{"formula": "Au (1000 K)", "source": "measured", "density [g/cm³]": 19}
{"formula": "Na2CO3 (298 K)", "source": "measured", "density [g/cm³]": 2.5}
{"formula": "RbCl (cubic, 298 K)", "source": "measured", "density [g/cm³]": 2.8}
{"formula": "Co2SnO4 (cubic, 291 K)", "source": "measured", "density [g/cm³]": 6.3}